Experimental results

composition & method & defect level below the conduction band [eV] \\
\hline
SiC (P63mc, film, 4H, single donor, EH6/7 peak, n-type epilayer, for C vacancy) & experiment & 1.5 \\
Si (probably acceptor, for Co-H complex) & experiment & 0.22 \\
Si (-/0 transition, emission activation energy, for arsenic-vacancy pair) & experiment & 0.47 \\
Si (donor, for Mn-Ga pair) & experiment & 0.42 \\
GaAs (bulk Cr-doped, for Cr, 300 K) & experiment & 0.56 \\
Si (donor, substitutional, ionization energy, for As) & experiment & 0.05 \\
CdTe (for Te vacancy) & experiment & 0.54 \\
Ge (double acceptor, doubly charged A2-, for Fe) & experiment & 0.3 \\
C (film, diamond, shallow donor, deuterated boron-doped epilayer, for deuterium-related complex) & experiment & 0.34 \\
GaAs (film, metastable deep center, one of three levels, N-doped chloride VPE layer, for N-related complex) & experiment & 0.68 \\
Ge (for Ag) & experiment & 0.25 \\
Si (double acceptor, -/2- transition, for vacancy) & experiment & 0.11 \\